As measured, RbH2AsO4 (constant stress (unclamped), along c) is found to have a static permittivity of 27.

C (Fd-3m, diamond, natural diamond) was studied experimentally, and its static permittivity equals 5.5.

As measured, BaTiO3 (ceramic, 3 at.% Li-doped, poled, free (eps33T), 96.9% dense) is found to have a static permittivity of 1744.

LiNbO3 (trigonal, in the basal plane, 298 K) was studied experimentally, and its static permittivity equals 80.

Ba4Nd7.4667Bi1.8667Ti18O54 (ceramic, at microwave frequency) was studied experimentally, and its static permittivity equals 92.4.

As measured, NdTi0.5W0.5O4 (ceramic, at 5.5 GHz) is found to have a static permittivity of 21.3.

As measured, ZnSe (80 K) is found to have a static permittivity of 8.76.

As measured, AlPO4 (ceramic, microwave dielectric ceramic) is found to have a static permittivity of 3.

As measured, SmZrTaO6 (ceramic, microwave frequency) is found to have a static permittivity of 21.2.

As measured, Ca2YTaO6 (ceramic, microwave frequency) is found to have a static permittivity of 27.

As measured, La0.45Ca0.55Mg0.225Ti0.775O3 (ceramic, perovskite, microwave frequency) is found to have a static permittivity of 44.6.

As measured, KNbO3 (orthorhombic, unclamped, along axis 3, 298 K) is found to have a static permittivity of 55.

HfO2 (film, cubic, Y-doped) was studied experimentally, and its static permittivity equals 27.

NaCl (Fm-3m, rock salt) was studied experimentally, and its static permittivity equals 5.55.

PbZr0.52Ti0.48O3 (film, at 100 kHz, 0.5 wt% Nb2O5 added, 0.3 um sol-gel film, 298 K) was studied experimentally, and its static permittivity equals 927.

As measured, BiFeO3 (at 9.4 GHz, 300 K) is found to have a static permittivity of 40.

TiO2 (film, wet-chemically formed film) was studied experimentally, and its static permittivity equals 100.

As measured, SrZrO3 (ceramic, microwave frequency) is found to have a static permittivity of 30.

PbTe was studied experimentally, and its static permittivity equals 420.

As measured, Ba2NaNb5O15 (unclamped, eps22, along b) is found to have a static permittivity of 228.

NaCl (representative value, low audio frequency, 298 K) was studied experimentally, and its static permittivity equals 5.9.

CaTiO3 (ceramic, at 1 MHz, 298 K) was studied experimentally, and its static permittivity equals 168.

As measured, KH2AsO4 (tetragonal, clamped, along a) is found to have a static permittivity of 53.

As measured, PbSO4 (anglesite, along b) is found to have a static permittivity of 54.6.

As measured, AlP is found to have a static permittivity of 9.83.

SmZrTaO6 (ceramic, at microwave frequency) was studied experimentally, and its static permittivity equals 21.2.

As measured, CaLi0.2833Nb0.5667Ti0.15O3 (ceramic, microwave frequency, oxygen-deficient (O3-delta)) is found to have a static permittivity of 39.

As measured, Ni0.4Zn0.6Fe2O4 (Fd-3m, ceramic, spinel, at 1 GHz, 3.7% porosity) is found to have a static permittivity of 10.6.

Ta2O5 (film, anodic film, varies with formation voltage, 298 K) was studied experimentally, and its static permittivity equals 25.

PbMg0.2367Nb0.4733Ti0.29O3 ([001] poled, free (constant stress), perpendicular to poling, in the basal plane) was studied experimentally, and its static permittivity equals 1560.

As measured, Ba0.8Sr0.2TiO3 (ceramic, at 1.9 GHz) is found to have a static permittivity of 560.

As measured, (NH4)2Cd2(SO4)3 (at 10 kHz, 298 K) is found to have a static permittivity of 10.